[lab-measured] MnSiO3 (rhodonite, specific gravity, natural gem mineral): density = 3.6 g/cm³
[lab-measured] CaF2 (cubic, 80 K): density = 3.2094 g/cm³
[lab-measured] NaCa4Al9Si27O72(H2O)30 (stilbite, natural, pseudo-orthorhombic monoclinic cell, Na0.93Ca4.04Al8.77Si27.14): density = 2.16 g/cm³
[lab-measured] LiAlSi2O6 (spodumene, natural gem, specific gravity): density = 3.18 g/cm³
[lab-measured] FeB: density = 6.71 g/cm³
[lab-measured] Nb2C: density = 7.83 g/cm³
[lab-measured] Nb3B4 (orthorhombic, theoretical density): density = 7.28 g/cm³
[lab-measured] CdCO3 (otavite): density = 5.0265 g/cm³
[lab-measured] MnO (300 K): density = 5.378 g/cm³
[lab-measured] Co0.5Fe0.5 (298 K): density = 8.25 g/cm³
[lab-measured] Sm0.75Y0.25S (Fm-3m, polycrystal, NaCl type): density = 6.09 g/cm³
[lab-measured] Co3(AsO4)2(H2O)8 (erythrite, given as specific gravity): density = 3.06 g/cm³